Values from experiment

compound & method & melting point [°C] \\
\hline
CaCl2(H2O)6 (hexagonal, incongruent, decomposes to tetrahydrate at 30 C) & experiment & 30 \\
Tl4SnS4 (congruent) & experiment & 468 \\